Measured properties

[measured] Fe (saturation flux density, 99.95 wt% Fe commercial ingot): saturation magnetisation = 2.14 T
[measured] Fe80B16Zr4 (amorphous): saturation magnetisation = 1.33 T
[measured] Ni (Fm-3m, fcc, 0 K): saturation magnetisation = 0.653 T
[measured] Ni45Co5Mn40Sn10 (Fm-3m, L2_1 austenite, austenite phase, above martensitic transformation): saturation magnetisation = 1.508 T